LaSF (P4/nmm, powder, PbFCl type) by measurement -> unit cell a = 4.01 Å
AlN (P63mc, wurtzite, inferred for pure AlN) by measurement -> unit cell a = 3.113 Å, c = 4.982 Å
PbBi2Te4 (trigonal) by measurement -> unit cell c = 41.8 Å
YCl3 (monoclinic) by measurement -> unit cell a = 6.927 Å, b = 11.94 Å, c = 6.44 Å
Ni2MnGa (Fm-3m, Cu2MnAl type) by measurement -> unit cell a = 5.86 Å
MoRuP (Co2P type, 298 K) by measurement -> unit cell a = 6.035 Å, b = 6.944 Å, c = 3.857 Å
Se (hexagonal, P3121 or P3221, 299 K) by measurement -> unit cell a = 4.364 Å, c = 4.959 Å
Al2SiO5 (andalusite, 298 K) by measurement -> unit cell a = 7.78 Å, b = 7.92 Å, c = 5.57 Å
Er2Fe14BH2.58 (P42/mnm, 25 K) by measurement -> unit cell a = 8.825 Å, c = 12.069 Å
Ca2GeO4 (γ, olivine type) by measurement -> unit cell a = 6.82 Å, b = 5.25 Å, c = 11.4 Å
Rb3CoF6 (powder, indexed as cubic, lattice actually slightly distorted) by measurement -> unit cell a = 8.86 Å
KAl2(AlSi3O10)(OH)2 (muscovite-2M2) by measurement -> unit cell a = 9.017 Å, b = 5.21 Å, c = 20.437 Å
Cs2HfBr6 (Fm-3m, K2PtCl6 type) by measurement -> unit cell a = 10.91 Å
CaNi5H4.859 (powder, γ) by measurement -> unit cell a = 9.244 Å, b = 5.261 Å, c = 8.08 Å
AgFe2S3 (sternbergite) by measurement -> unit cell a = 6.61 Å, b = 11.64 Å, c = 12.67 Å
Rb4Ge4S10 (monoclinic) by measurement -> unit cell a = 15.282 Å, b = 15.341 Å, c = 9.061 Å
ScPO4(H2O)2 (orthorhombic) by measurement -> unit cell a = 5.43 Å, b = 10.25 Å, c = 8.94 Å
Cs2Hg6Se7 (tetragonal) by measurement -> unit cell a = 14.505 Å, c = 4.308 Å
Ca6GaN5 (hexagonal) by measurement -> unit cell a = 6.277 Å, c = 12.198 Å
TiO2 (TiO2-II, 298 K) by measurement -> unit cell c = 4.939 Å
HgBa2Ca2Cu3O8 (1223, tetragonal) by measurement -> unit cell a = 3.85 Å, c = 15.78 Å
RbIO3 (monoclinic) by measurement -> unit cell a = 9.06 Å, b = 9.06 Å, c = 9.06 Å
NiH0.7 (β, fcc, H/Ni ratio approximate) by measurement -> unit cell a = 3.72 Å
Mg(UO2)6(MoO4)7(H2O)14 by measurement -> unit cell a = 11.313 Å, b = 20.163 Å, c = 23.877 Å
Al2O3 (corundum) by measurement -> unit cell a = 4.763 Å, c = 13.003 Å
Mg3B7O13Cl (β-boracite, cubic, phase stable above 265 C) by measurement -> unit cell a = 12.1 Å
Cr0.1Ni0.9 (Fm-3m, cubic) by measurement -> unit cell a = 3.535 Å
SrUO4 (β, orthorhombic) by measurement -> unit cell a = 5.49 Å, b = 7.977 Å, c = 8.13 Å
VSe2 (octahedral, metal-rich sample) by measurement -> unit cell a = 3.352 Å, c = 6.104 Å
Zn0.99Ni0.01O (P63mc, film, wurtzite, nominal Ni content) by measurement -> unit cell a = 3.235 Å, c = 5.202 Å
Fe3B (orthorhombic) by measurement -> unit cell a = 4.45 Å, b = 5.43 Å, c = 6.66 Å
VH0.43 (β, body-centred tetragonal) by measurement -> unit cell a = 2.96 Å, c = 3.28 Å